Values from experiment

- MnS (Fm-3m, at 1500 nm, α): refractive index (measured) 2.6
- NaAlSi3O8 (P-1, at 589 nm, albite, natural, Ab 98.0 mol%, middle principal value): refractive index (measured) 1.5
- Mo (at 632.8 nm): refractive index (measured) 4
- Si2N2O (Cmc21, at 589 nm, sinoite, middle principal value): refractive index (measured) 1.9
- CsBr (infrared optical material): refractive index (measured) 1.7
- Sb2O3 (at 589 nm, valentinite, along b): refractive index (measured) 2.4
- MnSO3(H2O)3 (Pnma, at 589 nm, gravegliaite, middle principal value): refractive index (measured) 1.6
- InSb (at 7300 nm): refractive index (measured) 4.2